Values from experiment

| compound | band gap [eV], experimental |
|---|---|
| FeSi2 (direct, optical absorption) | 0.87 |
| ZnTe (direct) | 2.27 |